Task: give the experimental result for NpFe2 (approximate).
Answer: Curie temperature 500 K

Q: What Curie temperature has been measured for Gd2CrSbO7?
A: 12 K.

Q: What Curie temperature has been measured for PtMnGa (F-43m, C1_b half-Heusler)?
A: 220 K.

Task: give the experimental result for EuRh3B2.
Answer: Curie temperature 46 K

Q: What Curie temperature has been measured for SmFeO3?
A: 660 K.

Q: What Curie temperature has been measured for Gd0.9Y0.1?
A: 281 K.

Task: give the experimental result for Ni0.6Fe0.4 (bulk).
Answer: Curie temperature 870 K

Q: What Curie temperature has been measured for Na5Fe3F14 (γ)?
A: 80 K.